Laboratory data

- AlN (ceramic, sintered with 1.5 wt% CeO additive at 1900 C): thermal conductivity (measured) 156 W/(m K)
- Sn: thermal conductivity (measured) 62 W/(m K)
- Si3N4 (ceramic, β, hot-pressed without additives, porosity below 2%, 300 K): thermal conductivity (measured) 31 W/(m K)
- Te (α-Te, at STP): thermal conductivity (measured) 1.7 W/(m K)
- Na (polycrystal, 273 to 373 K): thermal conductivity (measured) 126 W/(m K)
- Pt (1273 K): thermal conductivity (measured) 89 W/(m K)
- B (873 K): thermal conductivity (measured) 7.4 W/(m K)
- Mg2Sn (155 K): thermal conductivity (measured) 16 W/(m K)
- Ti (173 K): thermal conductivity (measured) 25 W/(m K)
- Mg2SiO4 (ceramic, forsterite, 4.4% porosity, 500 K): thermal conductivity (measured) 5.6 W/(m K)
- HfO2 (monoclinic, 978 K): thermal conductivity (measured) 1.6 W/(m K)
- CaO (ceramic, 373 K): thermal conductivity (measured) 15 W/(m K)
- Ge (77 K): thermal conductivity (measured) 330 W/(m K)
- PtAs2 (300 K): thermal conductivity (measured) 40 W/(m K)
- PrB6 (ceramic, total, hot-pressed sample, 298 K): thermal conductivity (measured) 41 W/(m K)
- SrLaAlO4 (Yb-doped laser crystal): thermal conductivity (measured) 6.1 W/(m K)